Experiments find that Ag (for Au, 991 to 1198 K) has a diffusion prefactor D0 of 0.62 cm²/s.
Experiment gives Si (for B, 1323 to 1623 K) a diffusion prefactor D0 of 16 cm²/s.
Experiments find that ZrSiO4 (I41/amd, zircon, for He) has a diffusion prefactor D0 of 0.46 cm²/s.
Experiments find that Si (intrinsic interstitial Cu+ diffusion, low boron doping (1.5e14 cm-3) p-type, for Cu) has a diffusion prefactor D0 of 0.0003 cm²/s.
Experiment gives ZnO (powder, in Zn vapour, for Zn, 993 to 1113 K) a diffusion prefactor D0 of 0.4 cm²/s.
Experiments find that U (γ, chemical diffusion, solid solution range, for Si, 1123 to 1323 K) has a diffusion prefactor D0 of 20 cm²/s.
Experiments find that W (for Th, 2273 K) has a diffusion prefactor D0 of 1 cm²/s.
Experiment gives KCl (saturation diffusion coefficient, for Ce, 773 to 973 K) a diffusion prefactor D0 of 0.0011 cm²/s.
Experiment gives Ni (dilute concentration, for D) a diffusion prefactor D0 of 0.0053 cm²/s.
Experiment gives Au0.9Ni0.1 (63Ni tracer, for Ni, 1153 to 1213 K) a diffusion prefactor D0 of 0.8 cm²/s.
Experiments find that In0.2Pb0.8 (polycrystal, for Ag, 403 to 523 K) has a diffusion prefactor D0 of 0.0133 cm²/s.
Experiments find that Al (for Sb, 721 to 893 K) has a diffusion prefactor D0 of 0.09 cm²/s.
Experiment gives InSb (for Sn, 570 to 770 K) a diffusion prefactor D0 of 1.3e-06 cm²/s.
Experiment gives Si (for As) a diffusion prefactor D0 of 24 cm²/s.
Experiment gives CsI (for I, 683 to 813 K) a diffusion prefactor D0 of 2.1 cm²/s.
Experiments find that Fe (bcc, dilute limit, for D) has a diffusion prefactor D0 of 0.00042 cm²/s.